As measured, FeS (troilite, 298.15 K) is found to have a formation enthalpy of -100.96 kJ/mol. As measured, LiClO4 (298 K) is found to have a formation enthalpy of -382.2 kJ/mol. MgOMgCl2(H2O)6 (298 K) was studied experimentally, and its formation enthalpy equals -3113 kJ/mol. As measured, Ag2SO4 (298 K) is found to have a formation enthalpy of -711.7 kJ/mol. CdF2 (cubic, 298 K) was studied experimentally, and its formation enthalpy equals -700 kJ/mol. MgCO3 (magnesite, 298 K) was studied experimentally, and its formation enthalpy equals -1111.4 kJ/mol. As measured, Fe3P (tetragonal, 298 K) is found to have a formation enthalpy of -164 kJ/mol. As measured, NaNH2 (298 K) is found to have a formation enthalpy of -118.8 kJ/mol. Ca3SiO5 (298 K) was studied experimentally, and its formation enthalpy equals -2929.2 kJ/mol. As measured, LiWF6 is found to have a formation enthalpy of -2219 kJ/mol. Na0.20U3O8 (298.15 K) was studied experimentally, and its formation enthalpy equals -3626.4 kJ/mol. As measured, VO (face-centred cubic, NaCl type, 298 K) is found to have a formation enthalpy of -432 kJ/mol. As measured, ZnSO4 (298 K) is found to have a formation enthalpy of -978.55 kJ/mol. As measured, ScH2 is found to have a formation enthalpy of -200 kJ/mol. Cu2O was studied experimentally, and its formation enthalpy equals -169.7 kJ/mol. As measured, NdN (Fm-3m, rock salt) is found to have a formation enthalpy of -327 kJ/mol.